Reported measurements

composition & method & Young's modulus [GPa] \\
\hline
Al2O3 & experiment & 352 \\
Al2O3 (density 3800 kg/m3, read from graph, 298 K) & experiment & 342 \\
Nd2Zr2O7 (293 K) & experiment & 162 \\
TiC (film, CVD coating on tool steel) & experiment & 458 \\
Ta (773 K) & experiment & 172.3 \\
Al2Cu (body-centred tetragonal) & experiment & 105 \\
Al (fcc, 298 K) & experiment & 72 \\
UO2 (Fm-3m, polycrystal, fluorite, 298 K) & experiment & 205 \\